## CuAgPO4 (β)
Experimental results
unit cell: a = 7.5 Å, b = 15.751 Å, c = 5.702 Å

## Sm2Ti2O7 (Fd-3m)
Experimental results
unit cell: a = 10.211 Å

## InAs
Experimental results
unit cell: a = 6.059 Å

## PtGa2 (Fm-3m, fluorite)
Experimental results
unit cell: a = 5.911 Å

## Bi4LaTa3O15 (Aurivillius m=1.5, orthorhombic)
Experimental results
unit cell: a = 5.476 Å, b = 5.478 Å

## Co2MgO4 (spinel)
Experimental results
unit cell: a = 8.123 Å

## KGaF0.7(OH)0.3PO4 (orthorhombic, OH content approximate)
Experimental results
unit cell: a = 12.717 Å, b = 6.302 Å, c = 10.413 Å

## Ni3(AsO4)2(H2O)8
Experimental results
unit cell: a = 10.015 Å, b = 13.284 Å, c = 4.698 Å

## AgSbS2 (miargyrite)
Experimental results
unit cell: a = 12.862 Å, b = 4.409 Å, c = 13.218 Å

## HI (face-centred tetragonal, 123 K)
Experimental results
unit cell: a = 6.19 Å

## LuGaCuO4 (R-3m, (1,1)-type)
Experimental results
unit cell: c = 24.22 Å

## W (bcc, pyrolytic deposit)
Experimental results
unit cell: a = 3.16 Å

## LaNi4.5Si0.5 (P6/mmm, powder, nominal composition, 298 K)
Experimental results
unit cell: a = 5.007 Å, c = 3.992 Å

## Sr3HoCrO6 (R-3c, K4CdCl6 type)
Experimental results
unit cell: a = 9.78 Å, c = 11.306 Å

## SrCrF5 (P4, BaFeF5 type)
Experimental results
unit cell: a = 14.34 Å, c = 14.59 Å

## Er6Ni2.6Ga1.4 (I4/mcm, Y3Rh2 type)
Experimental results
unit cell: a = 11.42 Å, c = 24.47 Å